Fe5Si3 (P63/mcm, hexagonal) was studied experimentally, and its formation enthalpy equals -61.7 kcal/mol.
As measured, Na2Te (Fm-3m, CaF2 type, 298 K) is found to have a formation enthalpy of -82 kcal/mol.